Values from experiment

GaAs (intrinsic lattice mobility, 298 K) | measured | electron mobility 8600 cm²/(V s)
ZnIn2Se4 (I-4, thiogallate, rough value, 298 K) | measured | electron mobility 35 cm²/(V s)
Ga2O3 (film, 9.6e+15 carriers per cm³, β, n-type, Si-doped homoepitaxial layer, 298 K) | measured | electron mobility 145 cm²/(V s)
CuInSe2 | measured | electron mobility 1010 cm²/(V s)
CuInSe2 (4.8e+15 carriers per cm³, n-type, ionized impurities 1e17 cm-3) | measured | electron mobility 360 cm²/(V s)
CdSe (highest experimental value, Hall, 300 K) | measured | electron mobility 650 cm²/(V s)
GaAs (film, 2.6e+14 carriers per cm³, n-type epitaxial layer, carrier density at 300 K, Hall, 77 K) | measured | electron mobility 86000 cm²/(V s)
C (Fd-3m, diamond) | measured | electron mobility 1900 cm²/(V s)
GaN (1.4e+18 carriers per cm³, hexagonal, n-type, Hall) | measured | electron mobility 310 cm²/(V s)
Bi2Te3 (film, 1.2e+20 carriers per cm³, n-type, in film plane, (015)-oriented film, 298 K) | measured | electron mobility 22 cm²/(V s)
GaAs (film, 5e+14 carriers per cm³, n-type epilayer, MOVPE, 77 K) | measured | electron mobility 125000 cm²/(V s)
InSb (high purity, lattice-scattering limited, 300 K) | measured | electron mobility 100000 cm²/(V s)
Si (8.9e+19 carriers per cm³, n-type, As-doped, Hall, 298 K) | measured | electron mobility 63 cm²/(V s)
Ga2O3 (C2/m, film, 1.7e+20 carriers per cm³, β, Si-doped, homoepitaxial PLD film on (010) Ga2O3, average, Hall) | measured | electron mobility 26 cm²/(V s)
Bi2S3 (Pnma, polycrystal, 2.8e+19 carriers per cm³, orthorhombic, n-type, doped with 0.5 wt% PbCl2, Hall, 298 K) | measured | electron mobility 15 cm²/(V s)
SnO2 (film, 1.4e+15 carriers per cm³, pulsed laser deposited at 5 Pa oxygen) | measured | electron mobility 16 cm²/(V s)